Reported measurements

Experiment gives BeO (hexagonal, 298 K) a heat capacity of 25.45 J/(mol K).